Experimental results

formula	thermal conductivity (measured) [W/(m K)]
AgCl (250 K)	1.2